Experiments find that Zr0.98Nb0.02 (for Nb, 1173 to 1523 K) has a diffusion prefactor D0 of 8e-05 cm²/s.
Experiments find that Si (substitutional, for Ni, 723 to 1073 K) has a diffusion prefactor D0 of 0.1 cm²/s.
Experiment gives Cu0.99Si0.01 (chemical interdiffusion, for Si, 973 to 1078 K) a diffusion prefactor D0 of 0.19 cm²/s.
Experiment gives InAs (for S, 900 to 1200 K) a diffusion prefactor D0 of 6.8 cm²/s.
Experiment gives Fe (Fm-3m, polycrystal, γ, for Sn, 1197 to 1653 K) a diffusion prefactor D0 of 0.845 cm²/s.
Experiment gives Fe (for H) a diffusion prefactor D0 of 0.0016 cm²/s.
Experiment gives Fe (for Hf, 1348 to 1613 K) a diffusion prefactor D0 of 90000 cm²/s.
Experiment gives CdS (high Cd pressure, via S vacancies, for S) a diffusion prefactor D0 of 3e-06 cm²/s.
Experiment gives MgO (interdiffusion, MgO with 0-15% NiO, for Ni) a diffusion prefactor D0 of 1.8e-05 cm²/s.
Experiments find that Si (interstitial component, for Au, 973 to 1573 K) has a diffusion prefactor D0 of 0.00024 cm²/s.
Experiment gives La0.75Ca0.25CrO3 (polycrystal, perovskite, Sr-Ca interdiffusion, bulk, in air, for Sr, 1173 to 1673 K) a diffusion prefactor D0 of 0.0266 cm²/s.
Experiments find that Pt (protium, absence of trapping, for H) has a diffusion prefactor D0 of 0.006 cm²/s.